Measured properties

## Mg1.83Fe1.08Ca0.06Al2Si3O12 (Ia-3d, garnet, adiabatic modulus)
Measured results
pressure derivative of the bulk modulus: 4.7

## LiBr (Fm-3m, NaCl structure, isothermal, dB_T/dP, 298 K)
Measured results
pressure derivative of the bulk modulus: 5.7